Experimental results

- Sc (heat of atomization at 300 K, 300 K): cohesive energy (measured) 88 kcal/mol
- CaCl2 (298 K): cohesive energy (measured) 296.2 kcal/mol
- Ni (heat of vaporization at 298 K, 298 K): cohesive energy (measured) 102.8 kcal/mol
- Sm (enthalpy of sublimation at 298 K, 298 K): cohesive energy (measured) 49.4 kcal/mol
- Sr (enthalpy of atomisation at 298 K, 298 K): cohesive energy (measured) 39.1 kcal/mol
- Pd (sublimation enthalpy at room temperature, 298 K): cohesive energy (measured) 92 kcal/mol
- Pt (enthalpy of sublimation): cohesive energy (measured) 135 kcal/mol
- Ge (Fd-3m, diamond structure, enthalpy of atomization): cohesive energy (measured) 90 kcal/mol